Reported measurements

Measurements on AgBr (at 94000 nm, residual-ray band) yield a reflectance of 40 %. By experiment, one obtains for Cr2O3 (at 650 nm, eskolaite, in the basal plane) a reflectance of 19.5 %. Measurements on Si (at 532 nm, 300 K) yield a reflectance of 37 %. By experiment, one obtains for Ni (at 500 nm) a reflectance of 61 %. By experiment, one obtains for Ni (film, at 9000 nm, freshly evaporated) a reflectance of 96 %. By experiment, one obtains for MgAl2O4 (at 546 nm, spinel, natural mineral) a reflectance of 6.8 %. By experiment, one obtains for Cu (at 308 nm) a reflectance of 36 %. By experiment, one obtains for SiC (at 337 nm, 4H, approximate value) a reflectance of 25 %. Measurements on Cu5FeS4 (bornite, approximate, visible light) yield a reflectance of 22 %. By experiment, one obtains for Cu12As4S13 (at 650 nm, tennantite) a reflectance of 28.8 %. By experiment, one obtains for Al (film, at 700 nm, freshly evaporated mirror coating, 293 K) a reflectance of 89.5 %. Measurements on AgPbCu2Bi5S10 (C2/m, at 640 nm, cupropavonite, R2, maximum for polarized light) yield a reflectance of 46.2 %. Measurements on CuAgSe (at 580 nm, eucairite, R1, polished section) yield a reflectance of 36.3 %. Measurements on Ni (at 1550 nm) yield a reflectance of 79.4 %. Measurements on CuFeS2 (I-42d, at 400 nm, chalcopyrite, R1, lower of two polarisations) yield a reflectance of 12.6 %. By experiment, one obtains for Mo (at 124 nm) a reflectance of 25 %.